Measured properties

compound	piezoelectric coefficient d33 (experimental) [pC/N]
Na0.49Bi0.49Ba0.02TiO3 (rhombohedral perovskite, poled at 3 kV/mm, maximum, pseudocubic axes, along [001], 298 K)	60
((K0.5Na0.5)(Nb0.96Sb0.04)O3)0.96(Zn0.025(Bi0.5K0.5)0.975ZrO3)0.04 (ceramic, perovskite, R-T coexistence, 298 K)	442
Ba0.91Ca0.09Sn0.084Ti0.916O3 (ceramic, BTS-30BCT, near phase boundary, 298 K)	530
(K0.5Na0.5NbO3)0.995(CaTiO3)0.005 (ceramic, 97.8% dense)	116
(K0.475Na0.475Li0.05)(Nb0.92Ta0.05Sb0.03)O3 (ceramic, poled, with 0.4 wt% CeO2 and 0.4 wt% MnO2 added)	200
Bi0.34Pb0.66Sc0.34Ti0.66O3 (film, perovskite, effective value, substrate-clamped sol-gel film on (100) Nb-doped SrTiO3)	130
Pb0.93La0.07(Zr0.6Ti0.4)0.9825O3 (ceramic, perovskite, fully dense, 3 um grains)	850
Ba0.77Ca0.23TiO3	130
Bi0.48Na0.48Ba0.04Ti0.96Zr0.04O3 (ceramic, perovskite, poled)	112
Pb3MgNb2O9 (ceramic, perovskite)	50
Bi0.365Pb0.635Sc0.365Ti0.635O3 (ceramic, poled, sol-gel powder, two-step sintered, grain size about 1.4 um, 298 K)	700
Bi4Ti2.98W0.01Nb0.01O12 (ceramic, 298 K)	32
Pb((Zn0.3333Nb0.6667)0.5(Zr0.47Ti0.53)0.5)O3 (ceramic, perovskite, coexisting tetragonal and rhombohedral phases)	425
AlN (P63mc, wurtzite, along c)	5.6
PbZr0.52Ti0.48O3 (ceramic, poled commercial ceramic)	295
BaTiO3 (ceramic, thickness mode)	150
Ca0.95Eu0.05Bi2Nb2O9 (ceramic, Aurivillius, textured 92%, TGG)	20
Ba0.92Ca0.08TiO3 (ceramic, tetragonal, textured ceramic, 67% texture, along [111])	113
K0.25Na0.75NbO3 (orthorhombic, pseudocubic direction, poled, partly depolarised, along [110], 298 K)	70
Pb(Zn0.2933Nb0.5867Ti0.12)O3 (tetragonal, poled along the measured direction, along [001])	500
K0.40Na0.60NbO3 (normal crystal, approximate)	165
Bi0.625Sr0.375Fe0.625Ti0.375O3 (ceramic, poled ceramic, relative density above 97%)	69
Ba2NaNb5O15	37
PbZr0.52Ti0.48O3 (film, effective, unpoled sol-gel film on Pt/Si, zero bias, along c)	54